Reported measurements

FeTe (P4/nmm, PbO structure) by measurement -> unit cell a = 3.825 Å, c = 6.291 Å
PrInAu (P-62m, powder, Fe2P type) by measurement -> unit cell c = 4.195 Å
SN (polymeric (SN)x) by measurement -> unit cell a = 4.11 Å, b = 4.43 Å, c = 7.63 Å
K0.01Na0.86Ca1.94Fe0.88Mg2.80Al3.33Cr0.22Si5.78O22(OH)2 (powder, amphibole, natural crystal, microprobe composition) by measurement -> unit cell a = 9.843 Å, b = 17.97 Å, c = 5.298 Å
Th (Im-3m, β, bcc (A2), 1673 K) by measurement -> unit cell a = 4.12 Å
NaAl5O8 (β-alumina (hexagonal)) by measurement -> unit cell a = 5.61 Å
ThB6 (cubic) by measurement -> unit cell a = 4.11 Å
EuMg3Ge3 (EuMg3Ge3 type) by measurement -> unit cell a = 4.485 Å, b = 30.6 Å, c = 4.485 Å
Cu2CdSiS4 (orthorhombic) by measurement -> unit cell b = 6.489 Å
LaAl4 (orthorhombic, α-La3Al11 type) by measurement -> unit cell a = 4.431 Å, b = 13.14 Å, c = 10.132 Å
PbBAsO5 by measurement -> unit cell a = 7.122 Å, c = 6.935 Å
ErFe6Ge6 (P6/mmm, YCo6Ge6 type) by measurement -> unit cell a = 5.1 Å, c = 4.041 Å
AlAsO4 (C8 (quartz type)) by measurement -> unit cell a = 5.04 Å
Li (Im-3m, bcc, average of several determinations, 293 K) by measurement -> unit cell a = 3.509 Å
K4Cu4OCl10 (ponomarevite) by measurement -> unit cell a = 14.73 Å, b = 14.86 Å, c = 8.93 Å
DyAlO3 (orthorhombic perovskite) by measurement -> unit cell a = 5.21 Å, b = 5.31 Å, c = 7.4 Å
Cu10Sn2S13 (tetragonal) by measurement -> unit cell a = 9.54 Å, c = 10.93 Å
KMnF3 (Pm-3m, cubic perovskite) by measurement -> unit cell a = 4.182 Å
Kr (Fm-3m, fcc, solidified gas) by measurement -> unit cell a = 5.81 Å
B (P42/nnm, α-tetragonal) by measurement -> unit cell a = 8.75 Å, c = 5.06 Å
Pa (α, tetragonal) by measurement -> unit cell a = 3.929 Å, c = 3.241 Å
PuGa2 (P6/mmm, AlB2 type, along a) by measurement -> unit cell a = 4.248 Å
Pb2P2Se6 (monoclinic, cell setting with beta 124.35 deg) by measurement -> unit cell a = 6.91 Å, b = 7.67 Å, c = 11.816 Å
Ce3Pd20Si6 (Fm-3m, Cr23C6 type) by measurement -> unit cell a = 12.28 Å
CaSO4(H2O)0.5 (powder, bassanite, deuterated, 298 K) by measurement -> unit cell b = 6.929 Å
Ca22(SiO4)8O4S2 (tetragonal) by measurement -> unit cell a = 10.452 Å
Tm (hexagonal) by measurement -> unit cell a = 3.53 Å, c = 5.575 Å
MnSb (P63/mmc, film, NiAs type, sputtered film after rapid thermal annealing, out-of-plane diffraction) by measurement -> unit cell a = 4.16 Å, c = 5.86 Å
Ti2AlN (H phase, 1373 K) by measurement -> unit cell a = 3.021 Å, c = 13.741 Å
BaIrO3 (9R, refined composition BaIrO2.94) by measurement -> unit cell a = 9.999 Å, b = 5.749 Å, c = 15.171 Å
Dy5S7 (monoclinic) by measurement -> unit cell a = 12.84 Å, b = 3.81 Å, c = 11.61 Å
IrMo3 (Pm-3n, A15) by measurement -> unit cell a = 4.959 Å